$E_g$(MnO) = 3.6 eV. MnTa4S8 has no forbidden gap: it is a metal.